Mo2N by measurement -> Vickers hardness 1700 kgf/mm²
Cr23C6 (approximate) by measurement -> Vickers hardness 1050 kgf/mm²
Cu2S (chalcocite, natural mineral, mean) by measurement -> Vickers hardness 84 kgf/mm²
Ti3Al (P63/mmc, polycrystal, DO19, as-cast, 300 g load) by measurement -> Vickers hardness 352 kgf/mm²
GeSe4 (amorphous) by measurement -> Vickers hardness 147 kgf/mm²
Mo by measurement -> Vickers hardness 147 kgf/mm²
MoB2 (hexagonal) by measurement -> Vickers hardness 1380 kgf/mm²
ZrC by measurement -> Vickers hardness 2890 kgf/mm²
CrB (HV 0.05 (50 gf load)) by measurement -> Vickers hardness 2140 kgf/mm²
Ho (polycrystal, as cast, 298 K) by measurement -> Vickers hardness 49 kgf/mm²
SiC (ceramic, typical engineering ceramic) by measurement -> Vickers hardness 2400 kgf/mm²
Ag (film, electrodeposited, nanocrystalline (crystallites about 35 nm)) by measurement -> Vickers hardness 74.6 kgf/mm²
Ti72.75Al25Sc2.25 (P63/mmc, polycrystal, DO19, homogenised, 300 g load) by measurement -> Vickers hardness 293 kgf/mm²
MgAl2O4 (Fd-3m, spinel) by measurement -> Vickers hardness 1540 kgf/mm²
Gd2O3 (Ia-3, cubic, Mn2O3 type) by measurement -> Vickers hardness 480 kgf/mm²
KCl (Fm-3m, NaCl type) by measurement -> Vickers hardness 13 kgf/mm²
VN by measurement -> Vickers hardness 1523 kgf/mm²
U0.5Pu0.5Sn3 by measurement -> Vickers hardness 150 kgf/mm²
Fe80B15Si5 (amorphous, approximate value) by measurement -> Vickers hardness 1000 kgf/mm²
H2O (polycrystal, ice, glacier ice core, 994 m depth, horizontal section, within grains, 261 K) by measurement -> Vickers hardness 5.4 kgf/mm²
Ta by measurement -> Vickers hardness 70 kgf/mm²
Gd (P63/mmc, (0001) face, α, hcp) by measurement -> Vickers hardness 69 kgf/mm²
ZrC by measurement -> Vickers hardness 2100 kgf/mm²
Pt (polycrystal, annealed rod, before machining) by measurement -> Vickers hardness 45 kgf/mm²
Ti (polycrystal, commercial purity) by measurement -> Vickers hardness 200 kgf/mm²
C (graphite) by measurement -> Vickers hardness 25 kgf/mm²
NbC (face centered cubic) by measurement -> Vickers hardness 2300 kgf/mm²
Pt7Cu (Fm-3m, kitagohaite, Ca7Ge type, 100 g load) by measurement -> Vickers hardness 217 kgf/mm²
Ti (P63/mmc, polycrystal, α (hcp), commercially pure, heat-treated, 298 K) by measurement -> Vickers hardness 120 kgf/mm²
Sb2Te3 (R-3m, tetradymite structure, 25 g load) by measurement -> Vickers hardness 50 kgf/mm²
Fe0.71Ni0.29 (polycrystal, annealed strip) by measurement -> Vickers hardness 110 kgf/mm²
KH2PO4 (I-42d, KDP structure, along a) by measurement -> Vickers hardness 145.5 kgf/mm²